{"formula": "InP", "source": "experimental", "static permittivity": 12.37}
{"formula": "BaZr0.25Ti0.75O3 (film, perovskite, zero field, epitaxial film on (100) LaAlO3)", "source": "experimental", "static permittivity": 413}
{"formula": "BaWO4 (ceramic, microwave)", "source": "experimental", "static permittivity": 8.2}
{"formula": "SiO2 (quartz, constant stress, along a)", "source": "experimental", "static permittivity": 4.5}
{"formula": "BaTiO3 (tetragonal, at 1 MHz, 298 K)", "source": "experimental", "static permittivity": 1525}
{"formula": "BaTi4O9 (ceramic, at microwave frequency, Pechini-route powder)", "source": "experimental", "static permittivity": 35.6}
{"formula": "Al2O3 (sapphire, at 8.5 GHz, along c, 873 K)", "source": "experimental", "static permittivity": 12.8}
{"formula": "PbTa2O6 (at 10 kHz, along c, 298 K)", "source": "experimental", "static permittivity": 150}
{"formula": "Al2O3 (ceramic, 99.9% pure, at 1 MHz, 298 K)", "source": "experimental", "static permittivity": 9.8}
{"formula": "MgF2 (along a)", "source": "experimental", "static permittivity": 5.85}
{"formula": "BN (ceramic, at 1 MHz, typical value for ceramic, 298 K)", "source": "experimental", "static permittivity": 4.2}
{"formula": "MoS2 (P63/mmc, 2H, derived from single-oscillator fit, along c, 298 K)", "source": "experimental", "static permittivity": 6.28}
{"formula": "Ba2NaNb5O15 (constant strain, along c)", "source": "experimental", "static permittivity": 20}
{"formula": "(Mg0.95Zn0.05)2TiO4 (Fd-3m, ceramic, spinel, microwave frequency)", "source": "experimental", "static permittivity": 15.48}
{"formula": "Ba0.9Pb0.1TiO3 (ceramic)", "source": "experimental", "static permittivity": 500}
{"formula": "BaZr0.2Ti0.8O3 (ceramic, perovskite, at 1 kHz, 298 K)", "source": "experimental", "static permittivity": 10790}
{"formula": "Bi4Ti3O12 (film, single-crystal sputtered film on Pt(001))", "source": "experimental", "static permittivity": 120}
{"formula": "BaBiO3", "source": "experimental", "static permittivity": 30.4}
{"formula": "PbZrO3 (approximate, antiferroelectric phase below transition, 473 K)", "source": "experimental", "static permittivity": 100}
{"formula": "Ba3Ti4Nb4O21 (ceramic, at 5.5 GHz)", "source": "experimental", "static permittivity": 55}
{"formula": "Zr0.8Ti1.0Sn0.2O4 (ceramic, at 1 GHz, microstructure not optimised)", "source": "experimental", "static permittivity": 41.6}
{"formula": "Bi0.62Pb0.38Mg0.31Ti0.69O3 (ceramic, perovskite, at 1 kHz, sintered at 975 °C, less dense, 298 K)", "source": "experimental", "static permittivity": 480}
{"formula": "SiN1.21 (film, Si-rich in situ MOCVD film, effective value from 3 and 7 nm films)", "source": "experimental", "static permittivity": 8.3}
{"formula": "NaNO2 (unclamped, along b)", "source": "experimental", "static permittivity": 5.5}